Values from experiment

Cu (from specific heat at T near half the Debye temperature, calorimetric) was studied experimentally, and its Debye temperature equals 310 K. Zn (low-temperature limit T to 0, calorimetric) was studied experimentally, and its Debye temperature equals 337 K. As measured, Mn3SbN (P4/mmm, tetragonal antiperovskite, fit to specific heat below 10 K, calorimetric) is found to have a Debye temperature of 326 K. As measured, Ni (low-temperature value) is found to have a Debye temperature of 450 K. Ca (calorimetric, 75.5 K) was studied experimentally, and its Debye temperature equals 234 K. La1.85Ba0.15CuO4 (nominal oxygen content, calorimetric) was studied experimentally, and its Debye temperature equals 440 K. W (for T near half the Debye temperature, calorimetric) was studied experimentally, and its Debye temperature equals 315 K. Bi2Te3 (low-temperature limit, calorimetric) was studied experimentally, and its Debye temperature equals 145 K. As measured, Zr0.93Rh0.07 (bcc) is found to have a Debye temperature of 192 K. Be (elastic, 0 K) was studied experimentally, and its Debye temperature equals 1462 K. As measured, YAl2Si2 (P-3m1, polycrystal, CaAl2Si2 type, trace of Al impurity, calorimetric) is found to have a Debye temperature of 390 K. H2 (solid, ortho-hydrogen, effective value at T near half the Debye temperature, calorimetric) was studied experimentally, and its Debye temperature equals 105 K. Cu (Fm-3m, fcc, low-temperature value, electronic part subtracted, calorimetric) was studied experimentally, and its Debye temperature equals 342 K. Si (Fd-3m, diamond) was studied experimentally, and its Debye temperature equals 628 K. As measured, W0.95Re0.05 (Im-3m, A2 (bcc), low-temperature limit, calorimetric) is found to have a Debye temperature of 380 K. As measured, Cu (from T^3 law applied to heat capacity at 20 K, calorimetric, 20 K) is found to have a Debye temperature of 319 K. As measured, Pb (calorimetric, 14 to 573 K) is found to have a Debye temperature of 88 K. HgTe (F-43m, sphalerite, 0 K) was studied experimentally, and its Debye temperature equals 144 K. Mg2Al3 (R3m, β', calorimetric) was studied experimentally, and its Debye temperature equals 373 K. As measured, W (Im-3m, bcc, calorimetric) is found to have a Debye temperature of 315 K. As measured, Cu (limit at 0 K, elastic) is found to have a Debye temperature of 344.4 K. EuPd2Si2 (amorphous, film, Mössbauer derived) was studied experimentally, and its Debye temperature equals 175 K. As measured, SiO2 (coesite, from room-temperature elastic data, elastic, 298 K) is found to have a Debye temperature of 676 K. Al (for T near half the Debye temperature, calorimetric) was studied experimentally, and its Debye temperature equals 385 K.